Laboratory data

[experimental] Nb3Pb (Pm-3n, A15): superconducting temperature = 9.6 K
[experimental] YBa2Cu3O6.9 (onset): superconducting temperature = 93.5 K
[experimental] Tl2Ba2Ca3Cu4O12 (2234): superconducting temperature = 119 K
[experimental] RhSe1.75: superconducting temperature = 6 K
[experimental] Pt2Y (Fd-3m, C15): superconducting temperature = 1.57 K
[experimental] Co4Sc5Si10 (tP38, Co4Sc5Si10 type): superconducting temperature = 5 K
[experimental] RbCs2C60 (Fm-3m, fcc, approximate value): superconducting temperature = 33 K
[experimental] YBa2Cu3O7: superconducting temperature = 87 K
[experimental] Mo3Si (Pm-3n, A15): superconducting temperature = 1.34 K
[experimental] Ta3Sb (Pm-3n, A-15, approximate composition): superconducting temperature = 0.7 K
[experimental] SN (polythiazyl (SN)x, approximate): superconducting temperature = 0.3 K
[experimental] UPt3: superconducting temperature = 0.5 K